Reported measurements

formula	monoclinic angle β (experimental) [°]
CaSiO3 (parawollastonite, 298 K)	95.4
Li3Eu2(BO3)3	103.7
LiAlSi4O10 (petalite)	112.54
(La0.20Sm0.20Dy0.21Er0.20Nd0.19)2O3 (polycrystal, B-type monoclinic, 2189 K)	101.35
CaP4O11 (monoclinic P21/c polymorph)	134.26
KY(WO4)2 (monoclinic I2/c)	94
Hg3Se2ZrCl6 (monoclinic)	91.207
Na4Cr(CN)6(H2O)10 (173 K)	98.3
Mn4Zn3(CO3)2(OH)10 (loseyite, natural mineral, minor Mg substitution)	95.37
FeZn13 (ξ, monoclinic)	127.3
Ca0.07Ho1.86O2.86 (B-type rare-earth oxide)	100.4
Gd3Fe28Cr1 (Nd3(Fe,Ti)29 type)	96.954
Sm2(WO4)3	109.53
CuTl(PO3)3	96.99
Cu3(CO3)2(OH)2 (azurite)	92.21
Ni3Pb2S2 (monoclinic)	125